Task: give the experimental result for Ni (Fm-3m, fcc).
Answer: elastic constant C44 124.2 GPa

Task: give the experimental result for V (Im-3m, bcc, adiabatic, 300 K).
Answer: elastic constant C44 43.76 GPa

Task: give the experimental result for Cu (fcc, 298 K).
Answer: elastic constant C44 75 GPa

Q: What elastic constant C44 has been measured for Mo (cubic, 273 K)?
A: 109.2 GPa.

Q: What elastic constant C44 has been measured for BaTiO3 (tetragonal, 298 K)?
A: 54.35 GPa.

Task: give the experimental result for MgSiO3 (perovskite).
Answer: elastic constant C44 204 GPa

Q: What elastic constant C44 has been measured for SiO2 (β-quartz)?
A: 36 GPa.

Task: give the experimental result for Na2SO4 (orthorhombic).
Answer: elastic constant C44 15 GPa